Measured properties

Researchers measured Pb and found that its heat of fusion is 5.12 kJ/mol.
Researchers measured NaHSO4 and found that its heat of fusion is 10.4 kJ/mol.
Researchers measured Ne (Fm-3m, fcc) and found that its heat of fusion is 0.34 kJ/mol.
Researchers measured Dy and found that its heat of fusion is 10.9 kJ/mol.
When GaP (F-43m, zincblende) is measured, the heat of fusion is 123.8 kJ/mol.
When Li2SO4 (beta) is measured, the heat of fusion is 8.577 kJ/mol.
When KNO2 is measured, the heat of fusion is 9.9 kJ/mol.
When Na2O (gamma) is measured, the heat of fusion is 47.7 kJ/mol.
Researchers measured VSi2 and found that its heat of fusion is 158 kJ/mol.
When Sn (tetragonal) is measured, the heat of fusion is 6.99 kJ/mol.
Researchers measured KNO3 and found that its heat of fusion is 10.1 kJ/mol.
Researchers measured Cu2O and found that its heat of fusion is 64.27 kJ/mol.
When Pu (ε) is measured, the heat of fusion is 2.83 kJ/mol.
Researchers measured Ni and found that its heat of fusion is 17.46 kJ/mol.
Researchers measured BeCl2 (α) and found that its heat of fusion is 8.66 kJ/mol.
Researchers measured Ar (solid) and found that its heat of fusion is 1.2 kJ/mol.